Laboratory data

composition, source, unit cell
ThSe, measured, a = 5.863 Å
FeP (MnP (B31) type), measured, "a = 5.794 Å, b = 5.187 Å, c = 3.095 Å"
"UInNi4 (F-43m, UNi5 type)", measured, a = 6.89 Å
"Nb3Ga (Pm-3n, A15)", measured, a = 5.165 Å
BaMn9O16(OH)4 (psilomelane), measured, c = 2.86 Å
"Eu2Mo2O7 (Fd-3m, pyrochlore)", measured, a = 10.38 Å
"Ag0.167TiS2 (P-3m1, powder, stage I, 1323 K)", measured, "a = 3.481 Å, c = 6.256 Å"
Ca4(Si3O7)(OH)4F2 (zeophyllite), measured, "a = 9.34 Å, b = 9.34 Å, c = 13.2 Å"
"InGaMgO4 (R-3m, (1,1)-type)", measured, c = 25.81 Å
Sc2PbS4 (orthorhombic), measured, "a = 11.642 Å, b = 3.757 Å, c = 13.711 Å"
"NdCoO3 (powder, pseudocubic perovskite, doubled pseudocubic cell, nominal oxygen content)", measured, a = 7.548 Å
"CaHCl (P4/nmm, PbFCl type)", measured, "a = 3.843 Å, c = 6.847 Å"
"H2O2 (tetragonal, below -0.9 C)", measured, "a = 4.06 Å, c = 8 Å"
"Tl2Ba2CuO6 (Tl-2201, nominal formula, Tl:Ba:Cu = 0.634:0.654:0.346)", measured, "a = 3.871 Å, c = 23.269 Å"
"NpBr3 (β, PuBr3 type)", measured, "a = 4.12 Å, b = 12.66 Å, c = 9.16 Å"
ThC, measured, a = 5.342 Å